Band gap
- HgEuGeSe4: 1.97 eV
- Cu2GeSe3: 0.78 eV
- Ag2ZnGeS4: 2.5 eV
- BaHgGeSe4: 2.49 eV